As measured, LiFePO4 (nominally pure, for Li, along b) is found to have an activation energy of ionic conduction of 0.62 eV.
NaCl (extrinsic, doped with 27 ppm molar SrCl2, for Na) was studied experimentally, and its activation energy of ionic conduction equals 0.72 eV.
NaBrO3 (extrinsic, impurity-induced cation vacancies, from log conductivity vs 1/T, for Na, 323 to 435 K) was studied experimentally, and its activation energy of ionic conduction equals 0.4 eV.
As measured, Na4Al22O35 (β-alumina, approximate composition, prepared by adding Na2O to 1.25Na2O-11Al2O3, for Na) is found to have an activation energy of ionic conduction of 0.3 eV.
As measured, AgAl11O17 (β-Al2O3, Ag-rich, Ag1+xAl11O17, for Ag, in the basal plane, 298 to 923 K) is found to have an activation energy of ionic conduction of 0.17 eV.
Mg(BH4)(NH2) (for Mg) was studied experimentally, and its activation energy of ionic conduction equals 1.31 eV.
As measured, Ce0.8Sm0.16Sr0.03Ba0.01O1.88 (ceramic, total conductivity in air, oxygen content nominal, for O, 623 to 873 K) is found to have an activation energy of ionic conduction of 0.88 eV.
As measured, (ThO2)0.92(Y2O3)0.08 (Fm-3m, fluorite, oxygen pressure below 1e-5 atm, for O, 1673 to 1873 K) is found to have an activation energy of ionic conduction of 1.95 eV.
As measured, NaAl11O17 (polycrystal, β-Al2O3, for Na) is found to have an activation energy of ionic conduction of 0.27 eV.
As measured, Pb0.97Y0.03SnF4.03 (polycrystal, below the inflection at 435-475 K, from σT Arrhenius plot, for F) is found to have an activation energy of ionic conduction of 0.48 eV.
As measured, Li3YBr6 (for Li) is found to have an activation energy of ionic conduction of 0.37 eV.
As measured, Th0.96Ca0.04O1.96 (ceramic, fluorite, total conductivity in air, above 1100 C, for O) is found to have an activation energy of ionic conduction of 1.06 eV.
Li2SiS3 (amorphous, glass, for Li) was studied experimentally, and its activation energy of ionic conduction equals 0.34 eV.
LiFeSO4F (triclinic, for Li) was studied experimentally, and its activation energy of ionic conduction equals 0.99 eV.
Gd0.1Ce0.9O1.95 (ceramic, above 400 C, from sigma*T Arrhenius plot, sintered at 1400 C, for O) was studied experimentally, and its activation energy of ionic conduction equals 0.64 eV.
LiI (pure, for Li) was studied experimentally, and its activation energy of ionic conduction equals 0.43 eV.
As measured, Na2CoP2O7 (for Na) is found to have an activation energy of ionic conduction of 0.63 eV.
(ZrO2)0.922(Sc2O3)0.078 (for O, 673 to 773 K) was studied experimentally, and its activation energy of ionic conduction equals 1.35 eV.
LaF3 (from sigma T fit, 293 to 353 K) was studied experimentally, and its activation energy of ionic conduction equals 0.46 eV.
RbBr (extrinsic, low-temperature region, for Rb) was studied experimentally, and its activation energy of ionic conduction equals 0.97 eV.
As measured, (H3O)UO2AsO4(H2O)3 (II, for H) is found to have an activation energy of ionic conduction of 0.74 eV.
NaF (intrinsic, anion vacancies, for F) was studied experimentally, and its activation energy of ionic conduction equals 2.82 eV.
Ag4I2WO4 (polycrystal, high-temperature region, pressed pellet, for Ag) was studied experimentally, and its activation energy of ionic conduction equals 0.07 eV.
As measured, TlBr is found to have an activation energy of ionic conduction of 0.8531 eV.